{"formula": "Ni (tritium diffusing, for T, 723 to 1273 K)", "source": "measured", "activation energy of diffusion [eV]": 0.395}
{"formula": "InP (interstitial, for Au)", "source": "measured", "activation energy of diffusion [eV]": 0.48}
{"formula": "GaP (for S, 1373 to 1573 K)", "source": "measured", "activation energy of diffusion [eV]": 4.7}
{"formula": "CsCl (powder, α, for Cl, 738 to 893 K)", "source": "measured", "activation energy of diffusion [eV]": 1.56}
{"formula": "Si (neutral defect component, equilibrium, for As)", "source": "measured", "activation energy of diffusion [eV]": 3.44}
{"formula": "Ta (for N)", "source": "measured", "activation energy of diffusion [eV]": 1.6409}
{"formula": "Si (neutral vacancy term, for P)", "source": "measured", "activation energy of diffusion [eV]": 3.66}
{"formula": "GaAs (F-43m, zincblende, for Au)", "source": "measured", "activation energy of diffusion [eV]": 2.64}
{"formula": "Si (for B, 1373 to 1523 K)", "source": "measured", "activation energy of diffusion [eV]": 3.59}
{"formula": "Pd (for D)", "source": "measured", "activation energy of diffusion [eV]": 0.206}
{"formula": "Ni3Al (γ', tracer diffusion, for Ni)", "source": "measured", "activation energy of diffusion [eV]": 3.1321}
{"formula": "MgAl2O4 (Fd-3m, spinel, 28Mg tracer, for Mg)", "source": "measured", "activation energy of diffusion [eV]": 3.74}